Values from experiment

Q: What elastic constant C11 has been measured for Pb (4.2 K)?
A: 55.54 GPa.

Task: give the experimental result for Pb.
Answer: elastic constant C11 47.5 GPa

Task: give the experimental result for AlN (P63mc, wurtzite).
Answer: elastic constant C11 411 GPa

Task: give the experimental result for TaC0.9 (Fm-3m, B1).
Answer: elastic constant C11 500 GPa

Q: What elastic constant C11 has been measured for Mg?
A: 63.5 GPa.

Task: give the experimental result for CoO.
Answer: elastic constant C11 256 GPa

Task: give the experimental result for Ga (orthorhombic, adiabatic, 273 K).
Answer: elastic constant C11 98 GPa

Task: give the experimental result for Nb (adiabatic, 298 K).
Answer: elastic constant C11 246 GPa

Task: give the experimental result for TiN (film, cubic, epitaxial single-crystal film on MgO(001), 0.44 um thick).
Answer: elastic constant C11 635 GPa

Q: What elastic constant C11 has been measured for InSb?
A: 64 GPa.

Q: What elastic constant C11 has been measured for Cu (298 K)?
A: 168.7 GPa.

Task: give the experimental result for V3Ge (Pm-3n, A15, 77 K).
Answer: elastic constant C11 286.6 GPa

Q: What elastic constant C11 has been measured for Co (P63/mmc, hcp, 523 K)?
A: 291 GPa.

Task: give the experimental result for Mg2GeO4 (spinel, 298 K).
Answer: elastic constant C11 300 GPa

Q: What elastic constant C11 has been measured for Bi12GeO20?
A: 126 GPa.

Task: give the experimental result for Mg2SiO4 (γ, ringwoodite, spinel, 298 K).
Answer: elastic constant C11 327 GPa

Q: What elastic constant C11 has been measured for Zn4Si2O7(OH)2(H2O) (hemimorphite, 298 K)?
A: 88.2 GPa.

Q: What elastic constant C11 has been measured for Ag?
A: 119 GPa.

Task: give the experimental result for Y3Fe5O12 (Ia-3d, garnet, adiabatic, 298 K).
Answer: elastic constant C11 269 GPa

Q: What elastic constant C11 has been measured for TaC (Fm-3m, B1)?
A: 550 GPa.

Task: give the experimental result for U (orthorhombic, 293 K).
Answer: elastic constant C11 214.86 GPa

Q: What elastic constant C11 has been measured for Na (adiabatic, 298 K)?
A: 7.3 GPa.

Task: give the experimental result for CaWO4 (I41/a, scheelite, 298 K).
Answer: elastic constant C11 141 GPa

Q: What elastic constant C11 has been measured for Cu?
A: 166.1 GPa.